## PbSO4 (298.15 K)
Lab-measured results
heat capacity: 104.18 J/(mol K)

## HgSe (F-43m, zinc blende, 300 K)
Lab-measured results
heat capacity: 49.79 J/(mol K)

## ZnSe (from fit to measured heat capacities, 298 K)
Lab-measured results
heat capacity: 48.19 J/(mol K)

## Rh (283 to 370 K)
Lab-measured results
heat capacity: 25.7 J/(mol K)

## P
Lab-measured results
heat capacity: 24.6 J/(mol K)

## Ir (293 K)
Lab-measured results
heat capacity: 24.87 J/(mol K)

## KF (298.15 K)
Lab-measured results
heat capacity: 48.98 J/(mol K)

## Si (mean over range, 273 to 373 K)
Lab-measured results
heat capacity: 21.1 J/(mol K)

## Nb2AlC (ceramic, 298 K)
Lab-measured results
heat capacity: 86 J/(mol K)

## ZrSiO4 (I41/amd, tetragonal, 298 K)
Lab-measured results
heat capacity: 98.83 J/(mol K)

## Cu2S (298 K)
Lab-measured results
heat capacity: 76 J/(mol K)

## NiCl2 (298 K)
Lab-measured results
heat capacity: 71.7 J/(mol K)

## Mo (300 K)
Lab-measured results
heat capacity: 24.2 J/(mol K)

## SnO2 (289.4 K)
Lab-measured results
heat capacity: 51.93 J/(mol K)

## NiS (γ, 298.15 K)
Lab-measured results
heat capacity: 47.1 J/(mol K)

## SbBr3 (306 K)
Lab-measured results
heat capacity: 107 J/(mol K)